Values from experiment

compound, source, linear thermal expansion coefficient [10⁻⁶/K]
Cu (253 to 373 K), experimental, 16.6
HfC (mean), experimental, 6.6
"NaCl (polycrystal, press-forged)", experimental, 44
"Al2O3 (ceramic, 99% purity substrate)", experimental, 6.7
"BaB2O4 (beta, in the basal plane, 298 K)", experimental, 4
Ni (200 K), experimental, 11.31
SiO2 (β-quartz), experimental, -0.5
"MgO (ceramic, approximate value, 73 K)", experimental, 1
HfC, experimental, 6.66
"FeF2 (tetragonal, in the basal plane, 298 K)", experimental, 16.56
"Be (in the basal plane, 113 to 133 K)", experimental, 2.78
"Mn3Ag0.5Co0.5N (antiperovskite, negative expansion at magnetic transition, 300 to 320 K)", experimental, -4.96
Ni (143 to 693 K), experimental, 13.2
"Pt0.892Rh0.108 (composition converted from wt%, 293 to 1473 K)", experimental, 11.3
"CdHg(SCN)4 (along c, 298 to 473 K)", experimental, 228
"V2AlC (211 MAX phase, along a)", experimental, 9.3
"ZrMo2O8 (trigonal, along c, 298 to 973 K)", experimental, 54
"Nb (instantaneous, 573 K)", experimental, 7.38
Fe (293 to 573 K), experimental, 13.4
"Zr2(MoO4)(PO4)2 (orthorhombic, Sc2W3O12 type, along c, 122 to 400 K)", experimental, -8.27
B4C (approximate), experimental, 4.5
"GaN (hexagonal, along c)", experimental, 3.17
"Al2O3 (R-3c, sapphire, along c)", experimental, 8.57
U (orthorhombic), experimental, 12.6
"SiO2 (amorphous, electrically fused quartz (Type I), 373 to 573 K)", experimental, 0.58
"SiO2 (polycrystal, α-quartz, quasi-isotropic average)", experimental, 12
"SiO2 (amorphous, fused quartz, 233 to 273 K)", experimental, 0.31
Cr (173 to 473 K), experimental, 6.25
"CaCO3 (R-3c, polycrystal, calcite, quasi-isotropic average)", experimental, 5
"Al2O3 (ceramic, 99.6% alumina substrate)", experimental, 7.1
"Sr0.70Gd0.30CoO3 (in air, oxygen-deficient (O3-delta), 1073 to 1273 K)", experimental, 20.4
MoSi2 (293 K), experimental, 6.5